[lab-measured] PrTiO3 (perovskite, canted): magnetic order = antiferromagnetic
[lab-measured] GdFe4P12 (Im-3, filled skutterudite): magnetic order = ferromagnetic